When La0.5Bi0.5Mn0.5Fe0.5O3 (Pnma, polycrystal, orthorhombic perovskite, approximate, weak glassy ferromagnet with short-range order) is measured, the Curie temperature is 240 K.
When SrRuO3 (film, epitaxial film, approximate) is measured, the Curie temperature is 150 K.